Reported measurements

[measured] Hg2Cl2 (at 589 nm, calomel, greatest principal value): refractive index = 2.656
[measured] CeO2 (film, at 550 nm): refractive index = 2.22